InP (low field, 450 K) by measurement -> electron mobility 3000 cm²/(V s)